Values from experiment

[measured] Sn (film, thin film): superconducting temperature = 3.6 K
[measured] La1.85Sr0.15CuO4 (I4/mmm, K2NiF4 type): superconducting temperature = 34 K
[measured] Hf0.99Rh0.01: superconducting temperature = 0.85 K
[measured] V3Ge (Pm-3n, Cr3Si type): superconducting temperature = 6.9 K
[measured] SmBaSrCu3O6.9 (tetragonal, oxygen content approximate): superconducting temperature = 80 K
[measured] V25Nb25Mo25Ir10Pt15 (Pm-3n, A15): superconducting temperature = 3.61 K
[measured] MgB2 (zero field): superconducting temperature = 39 K
[measured] Cr0.5Ru0.5 (P42/mnm, D8_b): superconducting temperature = 1.3 K
[measured] La (P63/mmc, hcp): superconducting temperature = 4.9 K
[measured] YBa2Cu3O7 (oxygen-deficient, O7-delta; nominal value): superconducting temperature = 90 K
[measured] La0.75Al0.25 (amorphous, splat-cooled glass): superconducting temperature = 3.436 K
[measured] (V0.913Hf0.087)3Ga (Pm-3n, Cr3Si type): superconducting temperature = 6.4 K
[measured] TlBa2Ca3Cu4O11 (Tl1234, nominal parent formula): superconducting temperature = 122 K
[measured] GeTa3 (Pm-3n, A15 (Cr3Si type)): superconducting temperature = 8 K
[measured] ErRh4B4 (superconductivity lost below 0.9 K): superconducting temperature = 8.5 K
[measured] BaPb0.7Bi0.3O3 (film, epitaxial single-crystal film on (100) SrTiO3): superconducting temperature = 10 K
[measured] C8K (stage 1 graphite intercalation compound, made from grafoil): superconducting temperature = 0.125 K
[measured] ZrV2: superconducting temperature = 8.5 K
[measured] La1.85Sr0.15CuO4 (approximate maximum, optimal doping): superconducting temperature = 38 K
[measured] La (α (hcp)): superconducting temperature = 4.88 K
[measured] (MoReRu)0.25(PdPt)0.125 (P63/mmc, hcp): superconducting temperature = 2.2 K
[measured] YBa2Cu3O7 (zero resistance, solid-state reacted): superconducting temperature = 91 K
[measured] As0.5InTe0.5: superconducting temperature = 0.62 K
[measured] Sm1.3Ba1.7Cu3O7 (oxygenated, oxygen content 7-delta): superconducting temperature = 35 K
[measured] La2CaCu2O6 (slight oxygen excess): superconducting temperature = 45 K
[measured] NbN (nitrided wire): superconducting temperature = 15.95 K
[measured] Tl2Ba2CaCu2O8 (Tl2212, approximate value): superconducting temperature = 110 K
[measured] Nb0.6Mo0.4 (Im-3m, bcc): superconducting temperature = 0.5 K
[measured] La2CuO4 (oxygenated at 1225 K in 130 atm O2, excess oxygen): superconducting temperature = 38 K
[measured] Tl2Ba2CuO6 (2201, ideal formula): superconducting temperature = 90 K
[measured] La1.85Sr0.15CuO4 (approximate value): superconducting temperature = 38 K
[measured] K3C60 (cubic close packed C60): superconducting temperature = 18 K